- Ga (film, film condensed below 10 K): superconducting temperature (experimental) 8.4 K
- Tl3Bi5 (half of normal resistance lost): superconducting temperature (experimental) 6.4 K
- Am (P63/mmc, double hexagonal close-packed): superconducting temperature (experimental) 0.8 K
- Y0.8Ca0.2Ba2Cu3O7 (zero resistance, nominal oxygen content): superconducting temperature (experimental) 79 K
- AsRh (Pnma, B31): superconducting temperature (experimental) 0.58 K
- Ti0.99Ir0.01 (α martensite, as-cast): superconducting temperature (experimental) 1 K
- YBa1.7La0.3Cu2.7Ni0.3O7.15 (ceramic, orthorhombic, resistive midpoint, nominal oxygen content): superconducting temperature (experimental) 72 K
- Re: superconducting temperature (experimental) 1.699 K